By experiment, one obtains for Si (total, electronically intrinsic conditions, for P) a diffusion prefactor D0 of 0.75 cm²/s. Measurements on Ti (Im-3m, β, for Cr, 1673 to 1923 K) yield a diffusion prefactor D0 of 0.063 cm²/s. Measurements on Ti (P63/mmc, α (hcp), implanted solute, for Al, 948 to 1073 K) yield a diffusion prefactor D0 of 140 cm²/s. By experiment, one obtains for NiO (Fm-3m, rock-salt, in O2, for Ni) a diffusion prefactor D0 of 0.022 cm²/s. By experiment, one obtains for Fe0.109Co0.891 (for Co, 1073 to 1283 K) a diffusion prefactor D0 of 0.0644 cm²/s. Measurements on Pb (for Pb, 447 to 595.6 K) yield a diffusion prefactor D0 of 0.281 cm²/s. Measurements on ZnTe (for Zn, 940 to 1350 K) yield a diffusion prefactor D0 of 14 cm²/s. Measurements on Ni0.948Nb0.052 (for Ni, 1303 to 1503 K) yield a diffusion prefactor D0 of 0.2 cm²/s. By experiment, one obtains for Th (alpha, for H, 573 to 1173 K) a diffusion prefactor D0 of 0.0029 cm²/s. Measurements on SiO2 (quartz, for Ti) yield a diffusion prefactor D0 of 0.000701 cm²/s. Measurements on Si (neutral divacancy, p-type Czochralski, for divacancy) yield a diffusion prefactor D0 of 0.0015 cm²/s. Measurements on AgCl (for Ag) yield a diffusion prefactor D0 of 1.46 cm²/s. By experiment, one obtains for Si (listed as O2, for O, 973 to 1513 K) a diffusion prefactor D0 of 0.07 cm²/s. By experiment, one obtains for Co0.486Ga0.514 (polycrystal, for Co) a diffusion prefactor D0 of 2000 cm²/s. By experiment, one obtains for V (Im-3m, bcc, for O) a diffusion prefactor D0 of 0.013 cm²/s. Measurements on Al (chemical diffusion, 0.03 at.% Be, for Be, 773 to 908 K) yield a diffusion prefactor D0 of 550 cm²/s. Measurements on Al (initial alloy 0.85 or 0.17 at% Cu, for Cu, 730 to 838 K) yield a diffusion prefactor D0 of 0.084 cm²/s. By experiment, one obtains for KBr (for H2O, 453 to 873 K) a diffusion prefactor D0 of 7.7 cm²/s. By experiment, one obtains for Fe (α, paramagnetic, for Fe) a diffusion prefactor D0 of 1.9 cm²/s. Measurements on Mo (for W) yield a diffusion prefactor D0 of 3.18 cm²/s. By experiment, one obtains for Fe0.999987Bi0.000013 (for Fe, 1023 to 1163 K) a diffusion prefactor D0 of 3.65 cm²/s. By experiment, one obtains for Cu (for Sb, 1049 to 1349 K) a diffusion prefactor D0 of 0.48 cm²/s. By experiment, one obtains for GaAs (with Q = 3.4 eV, for Cr) a diffusion prefactor D0 of 4300 cm²/s. By experiment, one obtains for InP (F-43m, zincblende, for Au) a diffusion prefactor D0 of 1.32e-05 cm²/s. By experiment, one obtains for Au0.49Zn0.51 (β', ordered, for Zn, 701 to 923 K) a diffusion prefactor D0 of 0.047 cm²/s. Measurements on Al2O3 (ceramic, tritium, Lucalox ceramic, for H, 873 to 1273 K) yield a diffusion prefactor D0 of 39.8 cm²/s. By experiment, one obtains for Pr7O12 (for O, 1008 to 1138 K) a diffusion prefactor D0 of 5.5e-06 cm²/s. By experiment, one obtains for Cd (hcp, for Cd, along c, 420 to 587 K) a diffusion prefactor D0 of 0.12 cm²/s. Measurements on Si (for Ga, 1173 to 1323 K) yield a diffusion prefactor D0 of 60 cm²/s. By experiment, one obtains for NaF (powder, lower-temperature range, for Na, 523 to 673 K) a diffusion prefactor D0 of 2.3e-07 cm²/s. By experiment, one obtains for SiO2 (amorphous, quartz glass, for Fe, 1373 to 1573 K) a diffusion prefactor D0 of 8.1e-05 cm²/s. By experiment, one obtains for MgO (Fm-3m, rocksalt, doped with 900 ppm Ca, for O) a diffusion prefactor D0 of 0.00032 cm²/s.